Ti2AlC0.5N0.5 (211 MAX phase, elastic) | lab-measured | Debye temperature 738 K
Cs (low-temperature value) | lab-measured | Debye temperature 38 K
KBr (calorimetric) | lab-measured | Debye temperature 184 K
KBr | lab-measured | Debye temperature 175 K
V (mostly from very low temperature heat capacity, calorimetric) | lab-measured | Debye temperature 380 K
Dy (calorimetric, 0 K) | lab-measured | Debye temperature 172 K
KCl (fit to heat capacity over a wide temperature range, pre-1926 data, calorimetric) | lab-measured | Debye temperature 230 K
Ge (low-temperature value) | lab-measured | Debye temperature 374 K
Al (commercial-purity Al 1060, elastic, 293 K) | lab-measured | Debye temperature 415.49 K
Nb0.25Ti0.75 (0 K) | lab-measured | Debye temperature 239 K
La (α, calorimetric) | lab-measured | Debye temperature 135 K
Pb (Debye fit near T/theta = 0.3, calorimetric) | lab-measured | Debye temperature 85 K